Experimental results

formula, source, unit cell
PbFe12O19, experimental, "a = 5.89 Å, c = 23.07 Å"